composition, source, defect level below the conduction band [meV]
"GaP (donor, Ga site, for Ge)", experimental, 201
"SiC (P63mc, 4H, donor, cubic C site, for N)", experimental, 125.5
"Si (double donor, neutral S0 (two bound electrons), 1s(A1) ground state, for S)", experimental, 302.2
"SiC (P63mc, 6H, donor, deeper sites, for N)", experimental, 125
"GaAs (shallow donor, 1s ground state, for Si)", experimental, 5.81
"Al0.2Ga0.3In0.5P (donor, for Se)", experimental, 95
"GaN (donor, Si on Ga site, approximate, for Si)", experimental, 30
"Ga2O3 (C2/m, film, 9.6e+15 carriers per cm³, β, donor, Ga site, for Si)", experimental, 45.6
"Al0.6Ga0.4As (lowest hydrogenic donor level, not the deep DX level; approximate, for Si)", experimental, 75
"ZnO (donor, for H)", experimental, 25
"Ga2O3 (β, donor, ionisation energy from fit to carrier density and mobility, approximate, for Ge)", experimental, 30
"Ga2O3 (C2/m, β, donor, Si concentration 1.43e17 cm-3, for Si)", experimental, 28.5